Reported measurements

## InP (F-43m, zincblende, 300 K)
Measured results
density: 4.79 g/cm³

## ThTi2O6 (C2/c, α, synthetic, flux method)
Measured results
density: 6.462 g/cm³